Values from experiment

Q: What refractive index has been measured for SiO (film)?
A: 1.9.

Task: give the experimental result for NiCO3(H2O)6 (C2/c, at 589 nm, hellyerite, least principal value).
Answer: refractive index 1.5

Task: give the experimental result for K2Ca2V10O28(H2O)19 (at 589 nm, greatest principal value).
Answer: refractive index 1.8

Task: give the experimental result for Be3Al2(SiO3)6 (P6/mcc, at 589 nm, beryl, natural emerald, Chivor, Colombia, along c).
Answer: refractive index 1.6